composition, source, magnetic anisotropy constant [MJ/m³]
"BaCo2Fe16O27 (W-type, uniaxial Ku1, 293 K)", experimental, -0.19
"YCo5 (P6/mmm, CaCu5 type)", experimental, 5.5
"Cu2MnAl (Fm-3m, L2_1, K1, previously reported value)", experimental, -0.00015
"Fe0.2Co0.15Ni0.65 (K1, 293 K)", experimental, 0.0009